Laboratory data

[experimental] Th (from heat capacity at T near half the Debye temperature, calorimetric): Debye temperature = 140 K
[experimental] Sn (white, low-temperature limit, calorimetric): Debye temperature = 195 K
[experimental] Nb0.98Ta0.02: Debye temperature = 279 K
[experimental] Al (from room-temperature elastic constants, elastic, 298 K): Debye temperature = 394 K
[experimental] Nb (limit T to 0 K, calorimetric): Debye temperature = 276 K
[experimental] Hf (from low-temperature specific heat, high-purity sample, calorimetric): Debye temperature = 248 K
[experimental] Li (bcc): Debye temperature = 400 K
[experimental] Mg (limit as T approaches 0 K): Debye temperature = 400 K